Reported measurements

LaCl3 by measurement -> melting point 885 °C
SiO2 by measurement -> melting point 1700 °C
WC (approximate) by measurement -> melting point 2780 °C
CaBi3 (incongruent (peritectic)) by measurement -> melting point 507 °C